Laboratory data

compound, source, melting point [°C]
"B4C (commercial boron carbide, 0.14% Fe)", lab-measured, 2455
V2C (ε-Fe3N type), lab-measured, 2180
Na2BeF4, lab-measured, 575
"ThS (Fm-3m, NaCl type)", lab-measured, 2400
Ni (stated for 63Ni isotope source), lab-measured, 1453
Ti2O3, lab-measured, 1880
ZnBr2 (I41/acd), lab-measured, 402
H2SeO4, lab-measured, 57
Lu2SiO5, lab-measured, 2050
Rb2Pr(NO3)5(H2O)4, lab-measured, 63.5
SrRuO3 (perovskite), lab-measured, 2302
VC, lab-measured, 2684
LaCl3 (in platinum crucible), lab-measured, 858
POCl3, lab-measured, 2
F5SeOSeF5, lab-measured, -82.1
"P (white (alpha, bcc))", lab-measured, 44